Laboratory data

compound & method & bond length [Å] \\
\hline
P4N4Cl8 (P42/n, T form, tetragonal, cyclic tetramer, molecular crystal, for P-Cl) & experiment & 1.992 \\